Reported measurements

compound, source, electron mobility [m²/(V s)]
"Si (2.5e+15 carriers per cm³, n-type, 300 K)", measured, 0.13
"C (graphite, approximate value, in the basal plane, 300 K)", measured, 1
"Ge (lattice-limited, impurity-free crystal, 300 K)", measured, 0.38
"HgTe (F-43m, zincblende, unintentionally doped)", measured, 3.2
"HgSe (F-43m, sphalerite, approximate, sample dependent, 77 K)", measured, 6
"InAs0.05Sb0.95 (n-type at room temperature, converts to p-type at 110 K, Hall, 298 K)", measured, 5.6
"C (Fd-3m, diamond, highest value, Hall, 300 K)", measured, 0.18
"In0.53Ga0.47As (film, 2.2e+14 carriers per cm³, undoped, at 0.02 T, epitaxial on InP, Hall, 300 K)", measured, 0.728
"SiC (6H, 300 K)", measured, 0.046
Li (Hall), measured, 0.0018
"GaAs (lattice-limited, impurity-free crystal, 300 K)", measured, 0.9
"InSb (F-43m, zinc blende, approximate)", measured, 7.7
"CdS (highest observed, 77 K)", measured, 2
"Hg0.66Cd0.34Te (4.7e+14 carriers per cm³, n-type, Hall, 77 K)", measured, 2.3
"HgTe (film, epitaxial (001) layer grown by CBE at 165 C, Hall, 300 K)", measured, 2.5
ZnS, measured, 0.02